BaSO4 (barite, average over the 12 M-O bonds of the polyhedron, for Ba-O) | lab-measured | bond length 2.951 Å
Cs2Cu(SO4)2(H2O)6 (Tutton salt, Cu-O(8), long axial bond, for Cu-O, 298 K) | lab-measured | bond length 2.315 Å
Rb2KRhF6 (Fm-3m, powder, elpasolite, for Rh-F) | lab-measured | bond length 1.99 Å
Pb3(PO4)2 (C2/c, low-temperature monoclinic, P-O(4), for P-O) | lab-measured | bond length 1.54 Å